The band gap in Y4S3(Si2O7) amounts to 3.6 eV.

YGa2 is a metal, with no band gap.